Values from experiment

Ba2P7Cl (monoclinic) | lab-measured | monoclinic angle β 95 °
Ag6B10S18 | lab-measured | monoclinic angle β 129 °